BeS has a 5.5 eV energy gap.

$E_g$(CdIn2S4) = 2.28 eV.

With an energy gap of 2.7 eV, CaLa2S4 is a semiconductor.

InTlSnS4 is a semiconductor whose energy gap is 1.8 eV.

What is the energy gap of YS? It has none, as it is a metal.

LiGaS2 has an energy gap of 4.15 eV.